Measured properties

| composition | formation enthalpy [kJ/mol], measured |
|---|---|
| TiAl (P4/mmm, L10 (γ), 298 K) | -75.3 |
| LiBr (298 K) | -350.2 |
| SiO2 (α, 298 K) | -910.86 |
| Zr(HPO4)2(H2O) (amorphous, 298 K) | -3435.8 |
| Ca4Al2O7(H2O)13 (298 K) | -8307 |
| CdSe (P63mc, wurtzite, 298 K) | -144.8 |
| CoSe (hexagonal) | -79 |
| Mn3O4 (hausmannite, 298 K) | -1387.8 |
| MnCl2(H2O)4 (P21/c, 298 K) | -1703 |
| NaClO2 (298 K) | -306 |
| SiC (α, 298 K) | -73.2 |
| Mg(AlH4)2 | -96.6 |
| InCl3 (C2/m, 298 K) | -537.2 |
| CoAl2O4 (298 K) | -1948.9 |
| LiClO4 (298.15 K) | -380.74 |
| SrTiO3 (298 K) | -1672.4 |